Cu0.9Ni0.1 is a metallic conductor, and has no band gap. UCu2Ge2 is metallic, so its band gap is 0 eV.